Values from experiment

When Si2ON2 (293 K) is measured, the linear thermal expansion coefficient is 1.97 10⁻⁶/K.
When ZrO2 is measured, the linear thermal expansion coefficient is 12 10⁻⁶/K.